[experimental] V (298 K): heat capacity = 24 J/(mol K)
[experimental] VO2 (298 K): heat capacity = 59 J/(mol K)
[experimental] MoS2 (P63/mmc, molybdenite, C7, 298.15 K): heat capacity = 64 J/(mol K)
[experimental] Ag2O (298 K): heat capacity = 66 J/(mol K)
[experimental] MgSiO3 (enstatite, 298 K): heat capacity = 82 J/(mol K)
[experimental] Ge2Sb2Te5 (film, crystalline phase): heat capacity = 214 J/(mol K)
[experimental] BeO (295 K): heat capacity = 27 J/(mol K)
[experimental] BaS (298 K): heat capacity = 49 J/(mol K)
[experimental] Pt (Fm-3m, fcc, 273 K): heat capacity = 24 J/(mol K)
[experimental] Zr (298 K): heat capacity = 25 J/(mol K)
[experimental] MgTiO3 (298 K): heat capacity = 92 J/(mol K)
[experimental] S (α, 300 K): heat capacity = 23 J/(mol K)